[experimental] KNdSiS4 (monoclinic): monoclinic angle β = 107.86 °
[experimental] Pb3SO6 (β, monoclinic, 300 K): monoclinic angle β = 102.4 °